In the laboratory, Ni16Pd64P20 (amorphous) shows a density of 10.08 g/cm³.